Values from experiment

As measured, SiO2 (amorphous, glass, 298 K) is found to have a formation enthalpy of -900.7 kJ/mol.